ZnS (P63mc, wurtzite, 300 K) | measured | formation enthalpy -206 kJ/mol
FeAl (Pm-3m, B2) | measured | formation enthalpy -50 kJ/mol